| composition | Curie temperature [K], measured |
|---|---|
| Sm2Fe17N2.5 | 743 |
| Gd1.3Ce0.7Fe17 (rhombohedral) | 293 |
| Ni50Mn37(In0.2Sn0.8)13 (Fm-3m, L2_1 Heusler austenite, approximate, austenite phase) | 290 |
| CoAl0.3Fe1.7O4 (Fd-3m, spinel, ferrimagnetic ordering, called Néel temperature in source) | 725 |